Reported measurements

## Fe (bcc)
Measured results
Young's modulus: 209 GPa